{"formula": "Pt (in tension)", "source": "measured", "Young's modulus [GPa]": 172}
{"formula": "Cu (99.98% Cu, 623 K)", "source": "measured", "Young's modulus [GPa]": 95}
{"formula": "Ti0.47V0.53 (polycrystal, β (bcc), VRH average of measured single-crystal constants)", "source": "measured", "Young's modulus [GPa]": 101}
{"formula": "Al2O3 (sapphire, approximate)", "source": "measured", "Young's modulus [GPa]": 450}
{"formula": "Nd (α, dhcp, 300 K)", "source": "measured", "Young's modulus [GPa]": 41}
{"formula": "Pt0.899Ir0.101 (1073 K)", "source": "measured", "Young's modulus [GPa]": 171}
{"formula": "SiO2 (amorphous, film, sputtered)", "source": "measured", "Young's modulus [GPa]": 92}
{"formula": "C (polycrystal, diamond, free-standing MPACVD film, 230-270 um thick)", "source": "measured", "Young's modulus [GPa]": 795}
{"formula": "SiO2 (amorphous, film, wet thermal oxide, 1 um film on Si, nanoindentation, 298 K)", "source": "measured", "Young's modulus [GPa]": 74}
{"formula": "NiAl (stoichiometric, along [111])", "source": "measured", "Young's modulus [GPa]": 290}
{"formula": "Os (approximate value, 973 K)", "source": "measured", "Young's modulus [GPa]": 500}
{"formula": "Li2SO4(H2O) (along b)", "source": "measured", "Young's modulus [GPa]": 46}